Experimental results

Q: What standard entropy has been measured for CaCO3 (R-3c, calcite, 298 K)?
A: 91.7 J/(mol K).

Q: What standard entropy has been measured for Al2U (298 K)?
A: 106.7 J/(mol K).

Task: give the experimental result for SiO2 (low tridymite, 298 K).
Answer: standard entropy 43.932 J/(mol K)

Task: give the experimental result for Sb2O3 (Fd-3m, senarmontite, 298 K).
Answer: standard entropy 110.45 J/(mol K)